formula, source, heat of adsorption [eV]
"Al2O3 (R-3c, α, desorption energy, for C60)", measured, 1.1
"BN (hexagonal, differential heat, limit of zero coverage, for CFCl3, 233.2 K)", measured, 0.27
"C (graphite, differential heat, limit of zero coverage, for C6H6, 273.2 K)", measured, 0.38
"W (desorption activation energy, for Cs)", measured, 2.8
"Pt (desorption energy, sub-monolayer, for H2O)", measured, 0.55
"Ag ((111) face, isosteric, at ordered Xe monolayer coverage, for Xe)", measured, 0.28
"W ((111) face, binding energy of single W adatom, for W, 20 K)", measured, 6